Task: give the experimental result for GaSb (F-43m, zinc blende, for Ga, 931 to 973 K).
Answer: activation energy of diffusion 73 kcal/mol

Task: give the experimental result for PbI2 (for Pb).
Answer: activation energy of diffusion 30 kcal/mol

Task: give the experimental result for Ti (polycrystal, beta, high-energy term of two-exponential fit, for Mo, 1173 to 1873 K).
Answer: activation energy of diffusion 73 kcal/mol

Q: What activation energy of diffusion has been measured for Al (for Ge, 674 to 926 K)?
A: 29 kcal/mol.